Measured properties

C (diamond) was studied experimentally, and its band gap equals 5.2 eV.

As measured, Sr2IrO4 (charge gap) is found to have a band gap of 0.62 eV.